Laboratory data

Nd3Fe24.5Cr4.5H5.0 (C2/m, powder, 4.2 K) by measurement -> saturation moment per atom 1.02 μB
Tm2Co7B3 (at 7 T, 2 K) by measurement -> saturation moment per atom 0.442 μB
Fe4N (Pm-3m, powder, γ' perovskite-type, 80 K) by measurement -> saturation moment per atom 1.74 μB
Bi0.7Ba0.3FeO2.85 (ceramic, approximate spontaneous moment, weak ferromagnetism of canted antiferromagnet, 298 K) by measurement -> saturation moment per atom 0.012 μB
LaTiO3 (polycrystal, weak ferromagnet, approximate value, 4.2 K) by measurement -> saturation moment per atom 0.0014 μB
SmFeSi (P4/nmm, PbFCl type) by measurement -> saturation moment per atom 0.1 μB
MgMn2O4 (approximate, 4.2 K) by measurement -> saturation moment per atom 0.029 μB
YFe2 (amorphous, film, 4.2 K) by measurement -> saturation moment per atom 0.13 μB
Ba2Ni2Fe12O22 (Y-type hexaferrite) by measurement -> saturation moment per atom 0.166 μB
Co2MnGe by measurement -> saturation moment per atom 1.27 μB
Zn0.2Fe2.8O4 by measurement -> saturation moment per atom 0.743 μB
Fe3O4 (Fd-3m, inverse spinel, rounded value, 0 K) by measurement -> saturation moment per atom 0.57 μB